Experimental results

MnF2(H2O)(NH3)5 (298 K) by measurement -> density 1.477 g/cm³
Po (α, 298 K) by measurement -> density 9.142 g/cm³
Na2SO3(H2O)7 (printed as relative density) by measurement -> density 1.561 g/cm³
Ge (300 K) by measurement -> density 5.328 g/cm³
K3Mn(CN)6 (Pbcn, MDO1 orthorhombic, X-ray density) by measurement -> density 1.82 g/cm³
SiO2 (tridymite) by measurement -> density 2.26 g/cm³
NaNO3 (nitratine, specific gravity) by measurement -> density 2.27 g/cm³
NaClO2 by measurement -> density 2.468 g/cm³
Nd2O3 (A) by measurement -> density 7.42 g/cm³
Ba6Y2Al4O15 (monoclinic, X-ray density) by measurement -> density 5.281 g/cm³
UCo2 (cubic) by measurement -> density 13.83 g/cm³
Pb9As4S15 (R3m, gratonite) by measurement -> density 6.17 g/cm³
MgTiO3 (R-3, geikielite, natural mineral, specific gravity) by measurement -> density 4.05 g/cm³
(NH4)2Mg(SO4)2(H2O)6 by measurement -> density 1.723 g/cm³
Fe2(SO4)3 by measurement -> density 3.09 g/cm³
Al2SiO4F2 (topaz, white variety) by measurement -> density 3.56 g/cm³